Reported measurements

[measured] Cu (polycrystal, conductivity, soft-annealed electrolytic copper, 293 K): resistivity = 1.8 μΩ cm